## Ar (solid, triple point)
Experimental results
melting point: 83.85 K

## Dy2Si2O7 (incongruent)
Experimental results
melting point: 1995 K

## BaO (cubic)
Experimental results
melting point: 2286 K

## AlBr3(H2O)6
Experimental results
melting point: 366.15 K

## Th
Experimental results
melting point: 2028 K

## SiO2 (β-cristobalite)
Experimental results
melting point: 1996 K

## Al2O3 (α)
Experimental results
melting point: 2345 K

## Mo3Al (cubic, melting or decomposition, not distinguished)
Experimental results
melting point: 2422 K

## TiC (Fm-3m, rock-salt)
Experimental results
melting point: 3400 K

## Hf
Experimental results
melting point: 2504 K

## SnS (β)
Experimental results
melting point: 1153 K

## B4C (approximate)
Experimental results
melting point: 2722 K

## MgO
Experimental results
melting point: 3071 K

## Al2O3 (ceramic, 99.2% Al2O3, 0.6% SiO2)
Experimental results
melting point: 2322 K

## Cu2CdSiTe4
Experimental results
melting point: 923 K

## GaP (F-43m, zinc blende, under 35 atm vapour pressure)
Experimental results
melting point: 1743 K

## HgIn2Te4 (I-4, melting or solidus temperature)
Experimental results
melting point: 980 K

## ReSi1.8 (C11b)
Experimental results
melting point: 2213 K

## La2O3
Experimental results
melting point: 2586 K

## BaCa2Si3O9 (hexagonal, incongruent)
Experimental results
melting point: 1595 K

## BaTiO3
Experimental results
melting point: 1890 K

## BiAg(PO3)4
Experimental results
melting point: 863 K

## Cr2B5 (orthorhombic, not stable below 1672 K)
Experimental results
melting point: 2272 K

## LaGe (orthorhombic)
Experimental results
melting point: 1627 K